Laboratory data

compound	thermal conductivity (experimental) [W/(m K)]
Zn (polycrystal, 99.993% Zn, cast)	113
Zr	22.6
Au0.107Cu0.893 (composition converted from weight %, 373.15 K)	114
Pt (800 K)	75.6
Al2O3 (ceramic, 99.9% Al2O3, translucent, 278 K)	43.2
Al2O3 (ceramic, corundum, 373 K)	30.14
CoSb3 (Im-3, skutterudite, lattice part, 298 K)	10
MgO (ceramic, pore-free)	34.5